Bi12GeO20 (at 633 nm, r41) by measurement -> Pockels coefficient 3.2 pm/V
CdTe (F-43m, at 3390 nm, zincblende, r41, unclamped) by measurement -> Pockels coefficient 6.8 pm/V
ZnSe (at 633 nm, r41, high frequency, clamped) by measurement -> Pockels coefficient 2 pm/V
Ba2NaNb5O15 (at 633 nm, r23, unclamped, absolute value) by measurement -> Pockels coefficient 13 pm/V
LiNbO3 (at 633 nm) by measurement -> Pockels coefficient 31 pm/V
BaTiO3 (tetragonal, point group 4mm, r42, 303 K) by measurement -> Pockels coefficient 820 pm/V
GaAs (F-43m, at 1064 nm, zincblende, r41, clamped, from unclamped value and measured elastooptic p44, high-resistivity Cr-doped) by measurement -> Pockels coefficient -1.33 pm/V
LiTaO3 (at 630 nm, r13) by measurement -> Pockels coefficient 7.9 pm/V
SiC (F-43m, at 633 nm, beta (cubic), r41, 298 K) by measurement -> Pockels coefficient 2.7 pm/V
ZnTe (at 633 nm, r41, unclamped) by measurement -> Pockels coefficient 4.04 pm/V
BaTiO3 (at 633 nm, tetragonal, effective rc = r33-(n1/n3)^3 r13, clamped) by measurement -> Pockels coefficient 19 pm/V
KNbO3 (at 632.8 nm, orthorhombic mm2, r42, unclamped) by measurement -> Pockels coefficient 450 pm/V
Tl2Cd2(SO4)3 (at 546 nm, langbeinite, r41, unclamped) by measurement -> Pockels coefficient 0.37 pm/V
KH2PO4 (r63, unclamped, magnitude only) by measurement -> Pockels coefficient 9.37 pm/V
LiNbO3 (at 633 nm, r33, near-stoichiometric composition) by measurement -> Pockels coefficient 38.3 pm/V
InP (at 1306 nm, r41, clamped) by measurement -> Pockels coefficient -1.59 pm/V